Measured properties

## Cr2(SO4)3 (R-3, hexagonal, 298 K)
Lab-measured results
formation enthalpy: -2950 kJ/mol